Measured properties

When Na2SiO3(H2O)5 is measured, the melting point is 72.2 °C.
Researchers measured Tl3PbCl5 and found that its melting point is 407 °C.
Researchers measured V2C and found that its melting point is 2167 °C.
When Sn (99.8% purity) is measured, the melting point is 232 °C.
When U0.898Zr0.102Al2 (Fd-3m, MgCu2 type (C15), solidus) is measured, the melting point is 1590 °C.
When KCN is measured, the melting point is 634.5 °C.
Researchers measured NbB2 (ε, hexagonal) and found that its melting point is 3036 °C.
Researchers measured NiTiO3 (R-3) and found that its melting point is 1775 °C.
When FeCl3 is measured, the melting point is 309 °C.
Researchers measured P (P4 molecular) and found that its melting point is 44 °C.
When CrB is measured, the melting point is 2050 °C.
Researchers measured MgO (listed as softening temperature) and found that its melting point is 2800 °C.
Researchers measured P4S10 (P-1) and found that its melting point is 286 °C.
When HfC (Fm-3m, NaCl type) is measured, the melting point is 3880 °C.
Researchers measured CaCl2 (approximate) and found that its melting point is 777 °C.
When Ta2O5 (in air) is measured, the melting point is 1872 °C.
Researchers measured SiCl4 and found that its melting point is -68.74 °C.
Researchers measured MoB (β, orthorhombic) and found that its melting point is 2600 °C.
Researchers measured LiH and found that its melting point is 688.6 °C.
When ZnAl2O4 (melts with decomposition) is measured, the melting point is 1950 °C.
When BiCl3 is measured, the melting point is 227 °C.
Researchers measured PbWO4 (congruent) and found that its melting point is 1123 °C.
When S (α-rhombic) is measured, the melting point is 112.8 °C.
Researchers measured PdSb and found that its melting point is 800 °C.
Researchers measured ReSi2 and found that its melting point is 1940 °C.
When Sr is measured, the melting point is 777 °C.
When SrSO4 (approximate) is measured, the melting point is 1600 °C.
Researchers measured CrCl2 and found that its melting point is 815 °C.
When Ce is measured, the melting point is 785 °C.
When CdGa3CrS7 (tetragonal) is measured, the melting point is 937 °C.
Researchers measured CuAgGeSe3 (small secondary phase present) and found that its melting point is 558 °C.
When Al2O3 (alumina fibre) is measured, the melting point is 2040 °C.